Laboratory data

As measured, Cu3FeS8 (fukuchilite, pyrite group, calculated from X-ray cell) is found to have a density of 4.8 g/cm³.

As measured, Hg3Se2Br2 (monoclinic) is found to have a density of 7.577 g/cm³.

As measured, BaBr2(H2O) (Pnma, orthorhombic) is found to have a density of 4.18 g/cm³.

Au2Bi (maldonite, cubic, 298 K) was studied experimentally, and its density equals 15.892 g/cm³.

Cu (99.95% Cu, 293 K) was studied experimentally, and its density equals 8.89 g/cm³.

NH4F (hexagonal) was studied experimentally, and its density equals 1.009 g/cm³.

Nd (one allotrope, not named, 293 K) was studied experimentally, and its density equals 7 g/cm³.

CsCN (cubic, 298 K) was studied experimentally, and its density equals 3.34 g/cm³.

As measured, CaHPO4(H2O)2 (brushite) is found to have a density of 2.328 g/cm³.

As measured, Th7Rh3 (P63mc, D10_2) is found to have a density of 11.71 g/cm³.

As measured, Mg2SiO4 (Pnma, olivine, 298 K) is found to have a density of 3.2136 g/cm³.

As measured, Ca2SiO4 (α'L) is found to have a density of 3.14 g/cm³.

Al2SiO5 (sillimanite) was studied experimentally, and its density equals 3.27 g/cm³.

Rb3Bi (cubic) was studied experimentally, and its density equals 4.27 g/cm³.

U (293 K) was studied experimentally, and its density equals 18.95 g/cm³.

As measured, CsAu (Pm-3m, CsCl type) is found to have a density of 7.065 g/cm³.

As measured, Ni0.676Fe0.35Si1.9545 (ξ) is found to have a density of 4.91 g/cm³.

As measured, Pr6Si4S17 (triclinic, calculated from X-ray cell) is found to have a density of 4.016 g/cm³.

As measured, CsCdLaTe3 (orthorhombic, calculated from X-ray cell) is found to have a density of 5.404 g/cm³.

As measured, NaCaB5O9(H2O)8 (ulexite, triclinic) is found to have a density of 1.95 g/cm³.

C (graphite, given as specific gravity) was studied experimentally, and its density equals 2.23 g/cm³.

As measured, Rb2CrO4 is found to have a density of 3.52 g/cm³.

As measured, Ca3(PO4)2 (R-3c, trigonal) is found to have a density of 3.14 g/cm³.

Fe0.938Si0.062 (grain-oriented, 3.20% Si by weight) was studied experimentally, and its density equals 7.66 g/cm³.

As measured, CaCO3 (R-3c, calcite, specific gravity) is found to have a density of 2.71 g/cm³.

As measured, Cu2CdSnSe4 (tetragonal) is found to have a density of 5.75 g/cm³.

As measured, Pb2Al4(CO3)4(OH)8(H2O)3 (dundasite) is found to have a density of 3.5 g/cm³.

As measured, Mn2O3 (Ia-3, bixbyite, Tl2O3 type, 298 K) is found to have a density of 5.032 g/cm³.

Si3N4 (P63/m, β, theoretical density from lattice constants) was studied experimentally, and its density equals 3.187 g/cm³.

SiC (moissanite, synthetic) was studied experimentally, and its density equals 3.22 g/cm³.

As measured, Be (given as specific gravity) is found to have a density of 1.84 g/cm³.

Pr (hcp) was studied experimentally, and its density equals 6.78 g/cm³.